Experimental results

compound & method & refractive index \\
\hline
Y3Fe5O12 (at 1153 nm) & experiment & 2.22 \\
CaTiO3 (at 589 nm, perovskite, orthorhombic, mean refractive index) & experiment & 2.3 \\
BaSi2O5 (at 589 nm, sanbornite (β, orthorhombic), single value for biaxial crystal) & experiment & 1.617 \\
Al2O3 (R-3c, at 589 nm, corundum, mean of ordinary and extraordinary) & experiment & 1.76 \\
InAs (F-43m, zincblende, near the band gap energy, 298 K) & experiment & 3.5 \\
SrAl3(PO4)2(OH)5(H2O) (at 589 nm, goyazite) & experiment & 1.6397 \\
Zn13Al8Cu7(SO4)2O30(H2O)34 (at 589 nm, glaukokerinite, strongly birefringent) & experiment & 1.542 \\
CaS4O6 (at 589 nm, middle principal value) & experiment & 1.54 \\